Reported measurements

In the laboratory, Bi0.6La0.4FeO3 (powder, relative to sodium nitroprusside, for Fe, 298 K) shows an isomer shift of 0.589 mm/s.
In the laboratory, K2OsO2(OH)4 (189Os 36.2 keV transition, relative to 189Ir metal source, for Os) shows an isomer shift of -0.82 mm/s.
According to lab measurements, ErCl3(H2O)6 (166Er 80.56 keV, against 166Ho in HoAl2 source at about 30 K, for Er, 4.2 K) has an isomer shift of 0.3 mm/s.
In the laboratory, Ni (dilute Au impurity in host (197Pt-doped), relative to Au metal, for Au, 4.2 K) shows an isomer shift of 5.4 mm/s.
In the laboratory, AuIn2 (relative to Au in Pt (197Au, 77 keV), for Au) shows an isomer shift of 3.41 mm/s.
According to lab measurements, FeN0.111 (austenite (fcc), vs α-Fe at RT; Fe with 1 N in first shell, m in second; ordered-structure fit, for Fe) has an isomer shift of 0.11 mm/s.
According to lab measurements, Fe3O4 (magnetite, relative to alpha-iron; lower-field sextet; mineral in coal sample, for Fe, 298 K) has an isomer shift of 0.74 mm/s.
In the laboratory, Ba3FeO5 (relative to alpha-Fe, for Fe, 78 K) shows an isomer shift of -0.14 mm/s.
In the laboratory, Fe83P11C6 (amorphous, against pure iron, mean, as-quenched, for Fe, 298 K) shows an isomer shift of 0.2 mm/s.
According to lab measurements, Ca2.4Ce0.6Zr2Fe2.93O12 (I41/acd, tetragonal garnet, relative to alpha-Fe, tetrahedral T1 site, for Fe) has an isomer shift of 0.18 mm/s.
In the laboratory, Al (dilute Au impurity in host (197Pt-doped), relative to Au metal, for Au, 4.2 K) shows an isomer shift of 7.6 mm/s.
In the laboratory, Y3Fe5O12 (amorphous, relative to iron foil; twin-roller quenched, for Fe, 298 K) shows an isomer shift of 0.31 mm/s.